| composition | superconducting temperature [K], experimental |
|---|---|
| YBa2Cu3O6.7 (orthorhombic 123, approximate, plateau for oxygen content 6.6-6.8) | 55 |